Measured properties

Measurements on Fe2SiO4 (Pnma, fayalite, M2 site, for Fe, 10 K) yield an ordered moment of 4 μB.
Measurements on ErOOH (P21/m, for Er, 1.6 K) yield an ordered moment of 7.14 μB.
Measurements on NdMn2O5 (helical order, for Nd, 1.5 K) yield an ordered moment of 1.06 μB.
By experiment, one obtains for ErPd2Sn (Fm-3m, L2_1 (Heusler), for Er) an ordered moment of 5.7 μB.
By experiment, one obtains for MnGaGe (P4/nmm, Cu2Sb type, M(I) site, for Mn) an ordered moment of 1.66 μB.
Measurements on GdBa2Cu3O7 (for Gd) yield an ordered moment of 7.4 μB.
By experiment, one obtains for Cr1.2Pt2.8 (Pm-3m, Cu3Au type, for Cr) an ordered moment of 2.56 μB.
Measurements on MnPt3 (atomically ordered, for Pt, 77 K) yield an ordered moment of 0.17 μB.
Measurements on Ca2MnO4 (K2NiF4 type, for Mn) yield an ordered moment of 2 μB.
By experiment, one obtains for Fe2O3 (R-3c, α, corundum, for Fe) an ordered moment of 5 μB.
Measurements on Ni3Mn (Pm-3m, ordered Cu3Au structure, ordered sample, possibly slightly disordered, for Mn) yield an ordered moment of 3.18 μB.
By experiment, one obtains for TbCrO3 (Pnma, for Tb, 1.5 K) an ordered moment of 8.6 μB.
By experiment, one obtains for ErRu2Si2 (for Er) an ordered moment of 6.6 μB.
Measurements on VPt3 (atomically ordered, for V, 1.7 K) yield an ordered moment of 1 μB.
By experiment, one obtains for Lu2Fe14B (Fe3 site (8j1), for Fe, 77 K) an ordered moment of 2.9 μB.
By experiment, one obtains for Ni3Fe (Pm-3m, Cu3Au type, ordered, for Ni) an ordered moment of 0.62 μB.